formula, source, breakdown field [MV/cm]
"SiO2 (amorphous, film, CVD from SiCl2H2 + N2O at 900 C)", lab-measured, 10
InP, lab-measured, 0.7
"Ge (approximate, 298 K)", lab-measured, 0.1
"Ge3N4 (amorphous, film, CVD film)", lab-measured, 0.85
"Ta2O5 (film, reactively sputtered film, 0.18 um thick)", lab-measured, 0.7
ZnO (298 K), lab-measured, 0.5